{"formula": "LiYF4 (tetragonal, Nd-doped, along a)", "source": "measured", "linear thermal expansion coefficient [10⁻⁶/K]": 15}
{"formula": "Al2O3 (in the basal plane, 273 to 700 K)", "source": "measured", "linear thermal expansion coefficient [10⁻⁶/K]": 6.9}
{"formula": "LaNi0.2Fe0.8O3 (oxygen-nonstoichiometric (3-δ), may include chemical expansion, 298 to 1073 K)", "source": "measured", "linear thermal expansion coefficient [10⁻⁶/K]": 9.4}
{"formula": "In (face-centred tetragonal, 293 K)", "source": "measured", "linear thermal expansion coefficient [10⁻⁶/K]": 32}